Experimental results

| compound | refractive index, measured |
|---|---|
| SiO2 (amorphous, at 632.8 nm, approximate value) | 1.46 |
| Ge (film, infrared, about 2.6 to 12 um) | 4 |
| KAl3Si3O10(OH)2 (at 589 nm, muscovite, least principal value) | 1.5619 |
| Mo (at 578 nm, bulk sample) | 3.65 |
| K2CuCl4(H2O)2 (at 589 nm, mitscherlichite, single listed value) | 1.637 |
| ZnS (cubic, wavelength not clearly stated) | 2.368 |
| FePO4 (Pnma, at 589 nm, heterosite, natural mineral, may contain Mn, least principal value) | 1.86 |
| BaAl2(PO4)2(OH)2 (at 589 nm, middle principal value) | 1.693 |
| TiO2 (Pbca, at 589 nm, brookite, greatest principal value) | 2.71 |
| Al(OH)3 (at 589 nm, gibbsite, middle principal value) | 1.567 |
| Na4B10O17(H2O)7 (at 589 nm, nasinite, least principal value) | 1.494 |
| KH2PO4 (at 633 nm, zero field) | 1.51 |
| ZnGeN2 (film, at 632.8 nm, along c) | 2.46 |
| CaMg(CO3)2 (R-3, at 589 nm, dolomite, in the basal plane) | 1.679 |
| Na2Al2Si3O10(H2O)2 (at 589 nm, natrolite, single value) | 1.49 |
| LaO(OH) (at 589 nm) | 1.798 |
| RbFe(SO4)2(H2O)12 (at 486.1 nm, alum) | 1.49 |
| Hg2SO4 (at 589 nm, middle principal value) | 1.81 |
| C0.75H0.25 (amorphous, film, at 550 nm, ta-C:H, ion beam deposited from C6H12 at 2 kV) | 2.14 |
| SiH0.04 (amorphous, film, long-wavelength, 2-5 um; glow discharge a-Si:H, 4 at.% H, deposited at 400 C) | 3.68 |
| ZrO2 (film, at 1000 nm) | 2 |
| Al2O3 (R-3c, at 589 nm, corundum, ruby and sapphire, in the basal plane) | 1.77 |
| CuSiF6(H2O)6 (at 589 nm, in the basal plane) | 1.4092 |
| SiO2 (amorphous, at 800 nm, fused silica) | 1.453 |
| Ca(UO2)3(CO3)(OH)6(H2O)3 (at 589 nm, urancalcarite, least principal value) | 1.66 |
| Gd2(MoO4)3 (at 632.8 nm, along a) | 1.839 |
| AlN (at 1550 nm) | 2 |
| CaAl4O7 (at 589 nm, monoclinic, greatest principal value) | 1.6516 |
| Ba2(AlO2)4(SiO2)6(H2O)8 (at 589 nm, edingtonite, middle principal value) | 1.553 |
| CdTe (extrapolated to infinite wavelength) | 2.685 |
| CdTe (polycrystal, at 12000 nm, 298 K) | 2.6749 |
| Sb2O4 (Pna21, at 589 nm, middle principal value) | 2.04 |